Pb (for Ag, 436 to 571 K) by measurement -> diffusion prefactor D0 0.044 cm²/s
Bi2O3 (powder, in air, for Bi, 993 to 1053 K) by measurement -> diffusion prefactor D0 0.45 cm²/s